When Pb0.8Sn0.2Te (Fm-3m, NaCl type, 77 K) is measured, the hole mobility is 2.5 m²/(V s).
Researchers measured SnTe (7.2e+19 carriers per cm³, p-type, Sn-diffused anneal, Hall, 77 K) and found that its hole mobility is 0.32 m²/(V s).
When AlSb (300 K) is measured, the hole mobility is 0.03 m²/(V s).
Researchers measured PbSe (300 K) and found that its hole mobility is 0.1 m²/(V s).
Researchers measured Ge (photoexcited holes under room-temperature background radiation, Cu-doped, donors 1.9e11, acceptors 2.7e13 cm-3, Hall, 15 K) and found that its hole mobility is 58.2 m²/(V s).
Researchers measured HgTe (F-43m, ZnS type, approximate value, 300 K) and found that its hole mobility is 0.035 m²/(V s).
Researchers measured Sn (intrinsic, semiconducting tin, 293 K) and found that its hole mobility is 0.1 m²/(V s).
Researchers measured ZnSe (highest reported value, Hall, 300 K) and found that its hole mobility is 0.003 m²/(V s).
When Ge (photoexcited holes under room-temperature background radiation, Cu-doped, donors 2.5e12, acceptors 5.9e13 cm-3, Hall, 15 K) is measured, the hole mobility is 29.5 m²/(V s).
Researchers measured Si (low-field, n-type detector bulk, P-doped, drift, 4.2 K) and found that its hole mobility is 2.37 m²/(V s).
When InSb (F-43m, zinc blende, light holes) is measured, the hole mobility is 3 m²/(V s).
Researchers measured PbSe (300 K) and found that its hole mobility is 0.12 m²/(V s).
When Si (Fd-3m, diamond, 293 K) is measured, the hole mobility is 0.0425 m²/(V s).
Researchers measured Pb0.44Sn0.56Te (298 K) and found that its hole mobility is 0.08 m²/(V s).
Researchers measured Te (purest samples) and found that its hole mobility is 0.12 m²/(V s).
When PbTe (film, p-type, highest obtained, epitaxial on BaF2, 77 K) is measured, the hole mobility is 1 m²/(V s).
Researchers measured Bi2Te3 (R-3m, rhombohedral, approximate value, 300 K) and found that its hole mobility is 0.05 m²/(V s).
Researchers measured GaSb (1e+14 carriers per cm³, Hall, 300 K) and found that its hole mobility is 0.06 m²/(V s).
When Si0.5Ge0.5 (300 K) is measured, the hole mobility is 0.013 m²/(V s).
Researchers measured Te and found that its hole mobility is 0.11 m²/(V s).
Researchers measured Si (1e+15 carriers per cm³, p-type, approximate, read from graph, 298 K) and found that its hole mobility is 0.045 m²/(V s).
When CdSe (P63mc, wurtzite, highest value, Hall, 300 K) is measured, the hole mobility is 0.004 m²/(V s).